As measured, MgO (ceramic, approximate value) is found to have a thermal conductivity of 37 W/(m K). Al (150 K) was studied experimentally, and its thermal conductivity equals 248 W/(m K). Al2O3 (ceramic, 99.7-99.9% pure, density 3.89-3.96 g/cm3, 298 K) was studied experimentally, and its thermal conductivity equals 30.4 W/(m K). Mg2SiO4 (forsterite) was studied experimentally, and its thermal conductivity equals 5.573 W/(m K). Al2O3 (ceramic, 99% alumina, typical value) was studied experimentally, and its thermal conductivity equals 20 W/(m K). As measured, Ag (99.9% purity, 173.15 K) is found to have a thermal conductivity of 419.84 W/(m K). Cu0.706Zn0.294 (273.15 K) was studied experimentally, and its thermal conductivity equals 96.9 W/(m K). KGd(WO4)2 (monoclinic, along [010]) was studied experimentally, and its thermal conductivity equals 2.2 W/(m K). As measured, SiO2 (amorphous, 773 K) is found to have a thermal conductivity of 1.6 W/(m K). As measured, CaCO3 (calcite, 273 to 303 K) is found to have a thermal conductivity of 4.18 W/(m K). As measured, Y3Al5O12 (0.9% Nd-doped, 473 K) is found to have a thermal conductivity of 6.7 W/(m K). As measured, Nd is found to have a thermal conductivity of 16.3 W/(m K). As measured, BaSnB2O6 (ceramic, commercial low-temperature co-fired ceramic) is found to have a thermal conductivity of 5.4 W/(m K). Sn0.97Cu0.03Se (polycrystal, p-type, 823 K) was studied experimentally, and its thermal conductivity equals 0.39 W/(m K). As measured, Al2Si2O5(OH)4 (kaolinite, at Earth-surface temperature) is found to have a thermal conductivity of 2.6 W/(m K). Al2O3 (R-3c, α (corundum), 773 K) was studied experimentally, and its thermal conductivity equals 10.5 W/(m K). As measured, Fe (bcc, 298 K) is found to have a thermal conductivity of 80.2 W/(m K). As measured, Tb (298 K) is found to have a thermal conductivity of 14 W/(m K). As measured, ZrN (fcc) is found to have a thermal conductivity of 16.75 W/(m K). Ga (along b, 273 K) was studied experimentally, and its thermal conductivity equals 85 W/(m K). Yb2Zr2O7 (1073 K) was studied experimentally, and its thermal conductivity equals 1.58 W/(m K). BeO (ceramic, 1773 K) was studied experimentally, and its thermal conductivity equals 14 W/(m K). As measured, Pd (273 K) is found to have a thermal conductivity of 68.617 W/(m K). CsI (cubic, 298 K) was studied experimentally, and its thermal conductivity equals 1.13 W/(m K).